composition, source, bond length [Å]
"DyP (Fm-3m, NaCl type (B1), for Dy-P)", experimental, 2.8
"KTeF5 (Pbcm, axial F3 site, shortest Te-F, for Te-F)", experimental, 1.8
"CoPS3 (one of three inequivalent bond pairs in MS6 octahedron, for Co-S)", experimental, 2.5
"NiSb (P63/mmc, NiAs type, for Ni-Sb)", experimental, 2.6
"AgBiO3 (R-3, powder, ilmenite, mean over BiO6 octahedron, for Bi-O, 295 K)", experimental, 2.1
"P6N6Cl12 (cyclic hexamer, triclinic, for P-N)", experimental, 1.6
"CaCu1.75P2 (I4/mmm, ThCr2Si2 type, for Cu-P)", experimental, 2.4
"Fe2O3 (γ, spinel, for Fe-O)", experimental, 1.9
"HoCoSi2 (Cmcm, CeNiSi2 type, Si1-Si1 bond, for Si-Si)", experimental, 2.4
"(H3O)2N4H4P4O6(OH)2 (mean P-O length, for P-O)", experimental, 1.5
"Mn2O3 (Ia-3, bixbyite, for Mn-O)", experimental, 2
"Fe3Al2Si3O12 (Ia-3d, garnet, eight-fold site, longer set of four, for Fe-O)", experimental, 2.4
"Bi2Ni3Se2 (C2/m, Bi2Ni3S2 type (parkerite), shortest, for Ni-Se)", experimental, 2.3
"Nb2O5 (C2/c, B-Nb2O5, shortest of six Nb-O distances, for Nb-O)", experimental, 1.8
CsCl (for Cs-Cl), experimental, 3.6
"Mn3Fe2(GeO4)3 (garnet, shorter of two distances, distorted cube site, for Mn-O)", experimental, 2.3